Experimental results

Q: What formation enthalpy has been measured for SnCl2 (orthorhombic)?
A: -331 kJ/mol.

Task: give the experimental result for Tl2O (298 K).
Answer: formation enthalpy -167 kJ/mol

Task: give the experimental result for Ba3N2.
Answer: formation enthalpy -335 kJ/mol

Q: What formation enthalpy has been measured for VCl3 (298 K)?
A: -561 kJ/mol.

Q: What formation enthalpy has been measured for BaSO4 (baryte)?
A: -1470 kJ/mol.

Q: What formation enthalpy has been measured for CoI2 (298 K)?
A: -89 kJ/mol.

Q: What formation enthalpy has been measured for Mg3N2 (α, 298 K)?
A: -461 kJ/mol.

Task: give the experimental result for SeOBr2 (298.15 K).
Answer: formation enthalpy -140 kJ/mol

Task: give the experimental result for MgSiO3 (Mg-perovskite, 298 K).
Answer: formation enthalpy -1460 kJ/mol

Task: give the experimental result for RuO4.
Answer: formation enthalpy -239 kJ/mol

Task: give the experimental result for KAlSi3O8 (adularia, 298 K).
Answer: formation enthalpy -3950 kJ/mol

Task: give the experimental result for KClO3 (298 K).
Answer: formation enthalpy -391 kJ/mol